Values from experiment

In the laboratory, FePS3 shows a Curie-Weiss temperature of 104 K. According to lab measurements, NiGa2S4 (printed as magnitude, antiferromagnetic coupling) has a Curie-Weiss temperature of -80 K. According to lab measurements, TmP (Fm-3m, NaCl type) has a Curie-Weiss temperature of -2 K. In the laboratory, Mn0.0404Cu0.9596 (slow-cooled solid solution) shows a Curie-Weiss temperature of 34.2 K. In the laboratory, Pb0.92Mn0.08Se (Curie-Weiss fit 300-650 K) shows a Curie-Weiss temperature of 20 K. According to lab measurements, CeSi1.83 (I41/amd, α-ThSi2 type) has a Curie-Weiss temperature of -70 K. According to lab measurements, Tb has a Curie-Weiss temperature of 232 K. According to lab measurements, YbP has a Curie-Weiss temperature of -55 K. According to lab measurements, Co2SnO4 (Fd-3m, spinel, Curie-Weiss fit over 190-1200 K) has a Curie-Weiss temperature of -180.7 K. In the laboratory, ZnCr2Se4 (high-temperature fit, field 100 Oe) shows a Curie-Weiss temperature of 85 K. According to lab measurements, CoCl2 has a Curie-Weiss temperature of 38 K. According to lab measurements, Rh2MnGe (Fm-3m, L2_1) has a Curie-Weiss temperature of 460 K. According to lab measurements, Fe0.9625Sn0.0375 (bcc) has a Curie-Weiss temperature of 1084 K. In the laboratory, EuS0.9895Cl0.0105 (Fm-3m, rock-salt) shows a Curie-Weiss temperature of 51 K. In the laboratory, LuVO3 (distorted perovskite, annealed sample) shows a Curie-Weiss temperature of -220 K. In the laboratory, MnF2 shows a Curie-Weiss temperature of -80 K. According to lab measurements, Mn0.33NbS2 (P6322) has a Curie-Weiss temperature of 68 K. According to lab measurements, KO2 (II) has a Curie-Weiss temperature of -18 K. According to lab measurements, MgCr2O4 (Fd-3m) has a Curie-Weiss temperature of -350 K. According to lab measurements, Fe0.1989Co0.8011Cl2 (along c) has a Curie-Weiss temperature of 1.02 K. In the laboratory, Fe0.02TaSe2 (4Hb, along c) shows a Curie-Weiss temperature of -5 K. According to lab measurements, Pr (P63/mmc, α, polycrystal or average) has a Curie-Weiss temperature of 0 K. According to lab measurements, Er2Ti2O7 (Fd-3m, pyrochlore, approximate) has a Curie-Weiss temperature of -22 K. In the laboratory, Sc3In shows a Curie-Weiss temperature of 16 K.